Reported measurements

HoCoSn by measurement -> magnetic order antiferromagnetic
Eu8Ga16Ge30 (I-43m, type-VIII clathrate) by measurement -> magnetic order ferromagnetic
Fe3Ge (hexagonal) by measurement -> magnetic order ferromagnetic
NpNi2 by measurement -> magnetic order ferromagnetic